Values from experiment

Ca (298 K) | experimental | standard entropy 41.59 J/(mol K)
UO2Cl2 (298.15 K) | experimental | standard entropy 150.54 J/(mol K)
Ba (298.15 K) | experimental | standard entropy 62.47 J/(mol K)
Fe2O3(H2O) (298 K) | experimental | standard entropy 118.9 J/(mol K)
NaF | experimental | standard entropy 52 J/(mol K)
Li2SO4 (298 K) | experimental | standard entropy 121 J/(mol K)
Ga (orthorhombic) | experimental | standard entropy 41 J/(mol K)
Fe2TiO4 (ulvospinel, 298.15 K) | experimental | standard entropy 175 J/(mol K)
In2Se3 (α_H (hexagonal), third-law integration of measured heat capacity, 298.15 K) | experimental | standard entropy 203 J/(mol K)
VI3 (298 K) | experimental | standard entropy 202.92 J/(mol K)
Ho (298 K) | experimental | standard entropy 75.3 J/(mol K)
PbSO4 (298 K) | experimental | standard entropy 150 J/(mol K)
NaVO3 (298 K) | experimental | standard entropy 114 J/(mol K)
KMnO4 | experimental | standard entropy 174.2 J/(mol K)
WCl4 (C2/m, 298 K) | experimental | standard entropy 198.3 J/(mol K)
(Ca2SiO4)6(H2O)7 (298 K) | experimental | standard entropy 964 J/(mol K)